SiO2 (quartz) | experimental | piezoelectric coefficient d25 0.66 pC/N